Experimental results

composition, source, highest zone-centre phonon [cm⁻¹]
"TiO2 (P42/mnm, rutile, B2g mode)", measured, 826
Cs2TeCl6 (Raman-active A1g Te-Cl stretch), measured, 289
"Ga2O3 (C2/m, β, Ag(10), highest Raman-active mode, 298 K)", measured, 772
"Te (transverse mode, E perpendicular to c, 300 K)", measured, 142
"SiO2 (P3221, α-quartz, A2, LO)", measured, 1239
"AlN (P63mc, wurtzite, E1(LO))", measured, 909.6
"KTaO3 (Pm-3m, cubic perovskite, 295 K)", measured, 838
"PbTiO3 (tetragonal, A1(LO3) mode)", measured, 794
"PbWO4 (I41/a, scheelite, Ag W-O stretch)", measured, 905
"C (graphite, E1u mode, infrared-active)", measured, 1587
"BN (hexagonal (hBN), E1u LO mode)", measured, 1610
"KZnF3 (Pm-3m, cubic perovskite, highest of three infrared-active f1u modes)", measured, 440